compound & method & Poisson's ratio \\
\hline
Si & experiment & 0.224 \\
Au (polycrystal, 99.99% purity) & experiment & 0.42 \\
SrMoO4 (Hill average from single-crystal elastic constants) & experiment & 0.301 \\
MgO (Fm-3m, polycrystal, periclase, adiabatic, 307.6 K) & experiment & 0.203 \\